Q: What density has been measured for PbFCl (P4/nmm, matlockite, measured specific gravity)?
A: 7.12 g/cm³.

Q: What density has been measured for AlO(OH) (diaspore, 298 K)?
A: 3.377 g/cm³.

Task: give the experimental result for Ca12Al14O33(H2O) (cubic, hydrated C12A7, about 1.4 wt% water).
Answer: density 2.73 g/cm³

Task: give the experimental result for KAl4(AsO4)3(OH)4(H2O)6.5 (alumopharmacosiderite).
Answer: density 2.68 g/cm³

Task: give the experimental result for Np (γ, bcc, high-temperature phase).
Answer: density 18.04 g/cm³

Task: give the experimental result for Mg3Al2Si3O12 (Ia-3d, pyrope (garnet), at STP).
Answer: density 3.559 g/cm³

Q: What density has been measured for Am (293 K)?
A: 13.64 g/cm³.

Task: give the experimental result for ZnAl2O4 (Fd-3m, spinel, specific gravity).
Answer: density 4.58 g/cm³